compound, source, superconducting temperature [K]
P3Pd7 (high-temperature phase), experimental, 1
"Bi2Sr2Ca2Cu3O10 (2223, Pb-doped)", experimental, 110
"HgBa2Ca2Cu3O8 (Hg-1223, as prepared, not oxygen annealed, approximate)", experimental, 125
Ir3La, experimental, 2.32
"(MoReRu)0.305(PdPt)0.042 (P63/mmc, hcp)", experimental, 8.2
"TlCa2Ba2Cu3O9 (nominal oxygen content, optimum Tc)", experimental, 110
"Bi2Sr2Ca2Cu3O10 (zero-resistance temperature, oxygen content nominal)", experimental, 110
"YBa2Cu3O7 (slightly oxygen deficient, O7-x)", experimental, 93